Reported measurements

NaCl (infrared window material) | measured | refractive index 1.5
Ca(UO2)2(PO4)2(H2O)8 (at 589 nm, middle principal value) | measured | refractive index 1.575
CaCO3 (R-3c, at 547 nm, calcite, in the basal plane, 73 K) | measured | refractive index 1.6617
LiIO3 (at 1064 nm, along c, 293 K) | measured | refractive index 1.72
K0.6Na0.4AlSi3O8 (C2/m, at 589 nm, sanidine, zoned natural crystal, greatest principal value) | measured | refractive index 1.529
ZnS (at 193 nm, hexagonal, 298 K) | measured | refractive index 2
CaMg(UO2)(CO3)3(H2O)12 (at 589 nm, swartzite, least principal value) | measured | refractive index 1.465
Ge (infrared) | measured | refractive index 4.003